Laboratory data

Measurements on Al0.833Zn0.167 (polycrystal, for Zn, 633 to 798 K) yield an activation energy of diffusion of 25 kcal/mol.
Measurements on Cr0.18Fe0.82 (polycrystal, for Fe, 1123 to 1693 K) yield an activation energy of diffusion of 55.8 kcal/mol.